formula, source, highest zone-centre phonon [cm⁻¹]
"KNiF3 (cubic perovskite, infrared-active stretching mode)", lab-measured, 446
"Cs2SnBr6 (nu3 (t1u) mode, 298 K)", lab-measured, 222
"ZnF2 (P42/mnm, rutile, B2g, Raman)", lab-measured, 522
"Cs6C60 (film, highest Raman-active mode)", lab-measured, 1480.5
"Ge (Fd-3m, diamond type)", lab-measured, 301
"AlN (P63mc, wurtzite, E1(LO))", lab-measured, 912
"Ti2O3 (Eg mode, 298 K)", lab-measured, 564
"NaNO2 (Imm2, ferroelectric, A1 internal mode nu1, only TO modes listed, 298 K)", lab-measured, 1320
"GaN (F-43m, zincblende, LO mode)", lab-measured, 740
"PbTiO3 (tetragonal, A1 LO mode, ferroelectric phase)", lab-measured, 796
"HgI2 (red, B1g mode; some weaker modes not observed)", lab-measured, 144
"GaS (P63/mmc, β, A1g, highest Raman-active mode, 298 K)", lab-measured, 360.6
"MoO3 (b_u Mo-O1 stretch, 298 K)", lab-measured, 1000
"Bi (R-3m, rhombohedral, 300 K)", lab-measured, 90
MnWO4, lab-measured, 885
"GaSe (P-6m2, ε, A1' mode, 298 K)", lab-measured, 308.6
"Si (Fd-3m, diamond, 298 K)", lab-measured, 520.2